Reported measurements

As measured, UNiGa (ZrNiAl type) is found to have a Néel temperature of 40 K.
La2LiOsO6 (P21/c, double perovskite) was studied experimentally, and its Néel temperature equals 30 K.
RbMnCl3(H2O)2 (α) was studied experimentally, and its Néel temperature equals 4.56 K.
CePdIn was studied experimentally, and its Néel temperature equals 1.8 K.
KMnCl3 was studied experimentally, and its Néel temperature equals 100 K.
As measured, Ho2O2S (P-3m1) is found to have a Néel temperature of 2.5 K.
Dy (hcp) was studied experimentally, and its Néel temperature equals 178.5 K.
GdMn2Ge2 (antiferromagnetic from 96.5 K to 365 K) was studied experimentally, and its Néel temperature equals 365 K.